Values from experiment

Experiments find that HgI2 (298 K) has a standard entropy of 180 J/(mol K). Experiment gives Fe3Al2Si3O12 (Ia-3d, almandine, assessed for consistency with phase equilibria, 298 K) a standard entropy of 339.93 J/(mol K). Experiment gives CuO (298.15 K) a standard entropy of 42.74 J/(mol K). Experiment gives NaBH4 (cubic) a standard entropy of 101 J/(mol K). Experiments find that NaCl (halite, 298.15 K) has a standard entropy of 72.02 J/(mol K). Experiment gives Al2SiO5 (Pnnm, andalusite, assessed for consistency with phase equilibria, 298 K) a standard entropy of 91.43 J/(mol K). Experiments find that TiBr3 (298 K) has a standard entropy of 177 J/(mol K). Experiment gives MnBr2 (trigonal, 298 K) a standard entropy of 140 J/(mol K). Experiment gives HgI2 (red, 298.15 K) a standard entropy of 180 J/(mol K). Experiments find that ZnFe2O4 (spinel, normal spinel, includes magnetic entropy, 298 K) has a standard entropy of 150.7 J/(mol K). Experiment gives In (I4/mmm, A6 (tetragonal), 298 K) a standard entropy of 58.07 J/(mol K). Experiments find that Ca2Mg5Si8O22(OH)2 (C2/m, tremolite, 298 K) has a standard entropy of 550 J/(mol K). Experiments find that Fe3O4 (magnetite, 298 K) has a standard entropy of 146.9 J/(mol K). Experiment gives ThN (298 K) a standard entropy of 56.07 J/(mol K). Experiment gives Ca2Si3O8(H2O)2.5 (gyrolite, 298 K) a standard entropy of 271.2 J/(mol K). Experiments find that TiBr4 has a standard entropy of 243 J/(mol K). Experiments find that AlCl3 (298 K) has a standard entropy of 111 J/(mol K). Experiment gives Hg2Br2 (298 K) a standard entropy of 219 J/(mol K).